Values from experiment

- CuGaO2 (film, p-type, sol-gel): hole mobility (experimental) 0.23 cm²/(V s)
- ZnSe (F-43m, zincblende, intrinsic, 300 K): hole mobility (experimental) 28 cm²/(V s)
- In0.53Ga0.47As (pure material, 300 K): hole mobility (experimental) 400 cm²/(V s)
- CdSe (undoped, 300 K): hole mobility (experimental) 7.3 cm²/(V s)